formula	band gap (lab-measured) [eV]
CdSe (film, PL main peak, CdCl2-treated, photoluminescence)	1.72
CdS (film, direct, n-type)	2.42
Cu3AsSe4 (photoconductivity, 77 K)	0.65
WO3 (n-type)	2.7
La2Ti2O7 (298 K)	4.0
Sn2SbS2I3 (orthorhombic)	1.77
NbBr5	2.0
CuInSe2 (I-42d, film, chalcopyrite, direct, absorption, 100 K)	0.99